Laboratory data

| composition | core-level binding energy [eV], measured |
|---|---|
| As (3d, for As) | 41.7 |
| NiF2(H2O)4 (1s, C 1s = 285.0 eV reference, for O) | 532.8 |
| Bi12O15Cl6 (powder, 4f7/2, C 1s at 284.6 eV, nanosheets about 20 nm thick, for Bi) | 159.8 |
| Fe2(SO4)3 (Fe 2p, fitted component in leach residue, for Fe) | 713.47 |
| Co3O4 (2p3/2, for Co) | 780.3 |
| TiO2 (film, O 1s, bulk oxygen component, photon energy 600 eV, for O) | 530.8 |
| Sn (Sn 3d5/2, for Sn) | 484.6 |
| Dy (4p1/2, for Dy) | 332 |
| P (2p3/2, for P) | 130.2 |
| (ZrO2)92(Y2O3)7.8(Tb4O7)0.2 (Fm-3m, cubic (c-ZrO2), 1s, lower-energy of two peaks, annealed at 1500 C in H2/Ar, for O) | 529.9 |
| SiN0.49 (amorphous, film, N 1s peak maximum, hydrogenated film, referenced to Ar 2p3/2 set at 242 eV, for N) | 397.5 |
| Ca (2p3/2, metallic, for Ca) | 347 |